Pb22Sb26S61 (launayite, natural As-bearing sample) | measured | Vickers hardness 179 kgf/mm²
VC (fcc metal lattice) | measured | Vickers hardness 2010 kgf/mm²
Mo2C (microhardness) | measured | Vickers hardness 1500 kgf/mm²
InP | measured | Vickers hardness 530 kgf/mm²
Nb0.6Ta0.4 (polycrystal, HV 10, as sintered from hydride powder 2000 °C 10 h, not worked) | measured | Vickers hardness 76 kgf/mm²
Ta0.98W0.02 (polycrystal, HV1, wire annealed 1140 °C 35 min) | measured | Vickers hardness 167 kgf/mm²
ZrC (Fm-3m, cubic, NaCl-type) | measured | Vickers hardness 2560 kgf/mm²
Ti0.56Al0.44N (film, HV0.05, 1.3-1.8 um PVD coating on cemented carbide) | measured | Vickers hardness 3250 kgf/mm²
Pt (polycrystal, high purity) | measured | Vickers hardness 40 kgf/mm²
Nb70V10Si20 (amorphous, melt-quenched ribbon, 100 g load) | measured | Vickers hardness 840 kgf/mm²
Ta0.8W0.2 (polycrystal, powder metallurgy, read from smoothed curve) | measured | Vickers hardness 405 kgf/mm²
FeWO4 (ferberite, 30 g load, mean of natural mineral grains) | measured | Vickers hardness 374 kgf/mm²
Mo2C (hexagonal) | measured | Vickers hardness 1500 kgf/mm²
Mg12Nd (423 K) | measured | Vickers hardness 157 kgf/mm²
KNO3 (load 0.02 N, 10 s; mean of unequal diagonals, strongly anisotropic) | measured | Vickers hardness 47.1 kgf/mm²
Tb3Ga5O12 (Ia-3d, (111) face, garnet) | measured | Vickers hardness 1600 kgf/mm²